Reported measurements

## Nb0.76Sn0.24 (Pm-3n, A15)
Measured results
superconducting temperature: 18.2 K

## Bi2Sr2CaCu2O8 (underdoped, oxygen content 8+delta, 150 nm exfoliated flake)
Measured results
superconducting temperature: 68 K

## PtZr
Measured results
superconducting temperature: 3 K

## UBe13 (annealed 5 d at 950 C)
Measured results
superconducting temperature: 0.83 K

## SrTiO3 (Nb-doped)
Measured results
superconducting temperature: 0.7 K

## LaBaCaCu3O7
Measured results
superconducting temperature: 79 K

## Bi2Sr2CaCu2O8 (film, Bi-2212, c-axis oriented film on MgO, annealed at 870 C in air and quenched)
Measured results
superconducting temperature: 85 K

## HfOsP (P-62m, Fe2P type)
Measured results
superconducting temperature: 6.1 K